Values from experiment

compound	unit cell (measured)
NdMo6Se8 (R-3, rhombohedral, hexagonal axes)	a = 9.47 Å, c = 11.93 Å
K2PdCl4 (P4/mmm)	a = 7.075 Å, c = 4.112 Å
AgInMo15Se19 (R-3c, In2Mo15Se19 type, low temperature)	a = 9.789 Å, c = 57.545 Å
LiZr2(PO4)3 (R-3c, powder, α, Nasicon type, 873 K)	a = 8.837 Å, c = 22.418 Å
Al2SiO5 (andalusite)	a = 7.78 Å, b = 7.92 Å, c = 5.57 Å
Ba2CuO4 (I4/mmm, film)	a = 3.85 Å, c = 14.6 Å
YFe9.4V2.6 (I4/mmm, ThMn12 type)	a = 8.5 Å, c = 4.775 Å
GeAs2 (orthorhombic)	a = 3.721 Å, b = 10.12 Å, c = 14.739 Å
Pr3Ni4Ga2 (La3Ni4Ga2 type, monoclinic, gamma = 99.2 deg)	a = 9.87 Å, b = 8.132 Å, c = 4.212 Å
Sm2Te5 (Nd2Te5 type)	a = 4.362 Å, b = 43.8 Å, c = 4.362 Å
Ga0.25In0.75As0.5P0.5	a = 5.869 Å
YBa2Cu2.95Ni0.05O6.93 (ceramic, annealed 800 C in N2, then reoxygenated)	a = 3.821 Å, b = 3.886 Å, c = 11.685 Å
CdO	a = 4.7 Å
K2ZnSi4O10	a = 10.068 Å, b = 14.047 Å, c = 7.067 Å
LaNi5H0.13 (P6/mmm)	a = 5.025 Å, c = 3.988 Å
TlNiF3 (P63/mmc, 6L hexagonal perovskite)	a = 5.878 Å, c = 14.364 Å
Cu8SiS6 (cubic)	a = 9.81 Å
Pb2O (Pn-3m, cuprite)	a = 5.38 Å
BaNd2Se4 (I-43d, Th3P4 type)	a = 9.12 Å
BaMn10O20(H2O)3 (psilomelane)	a = 9.56 Å, b = 2.88 Å, c = 13.85 Å
Mg3Hg (P63/mmc, Na3As type)	a = 4.868 Å, c = 8.656 Å
Mn(OH)Cl (alpha)	a = 6.07 Å, b = 6.91 Å, c = 11.46 Å
Al2O3 (δ)	a = 7.943 Å, c = 23.5 Å
Sc15C19 (tetragonal)	a = 7.5 Å, c = 15 Å